Experimental results

composition	density (lab-measured) [g/cm³]
B10H14 (monoclinic, 298 K)	0.94
UO2CO3(H2O)2 (joliotite, calculated from X-ray cell)	4.55
Cu1.79S (digenite)	5.55
CsGaGeS4 (triclinic, calculated from X-ray cell)	3.52
Ca2(CrO4)(IO3)2 (dietzeite)	3.7
Ni11As8 (P41212, maucherite, measured specific gravity, natural mineral)	8
ThAl(UO2)7(PO4)4O2(OH)5(H2O)15 (P-1, althupite, triclinic, measured specific gravity)	3.9
AmF4 (C2/c, monoclinic, ZrF4 type)	7.34
MgGa2O4 (Fd-3m, inverse spinel)	5.33
Fe0.904Ni0.096	7.88
Ag0.5Al2.5S4 (Fd-3m, spinel)	3.26
ZnCl2	2.98